[measured] W2C (for C, 1799 K): diffusion coefficient = 8.1e-10 cm²/s
[measured] Cu (for Cu, 613.7 K): diffusion coefficient = 1.63e-18 cm²/s
[measured] CuBr (for Ag, 518 K): diffusion coefficient = 5.1e-05 cm²/s
[measured] Mg1.6Mn0.4SiO4 (olivine, Mn-Mg interdiffusion, for Mn, along c, 1473 K): diffusion coefficient = 1.4e-11 cm²/s